How wide is the band gap in thallium bismuth sulfide? It's approximately 0.4 eV. It takes around 2.6 eV to lift an electron across the band gap of NdSF.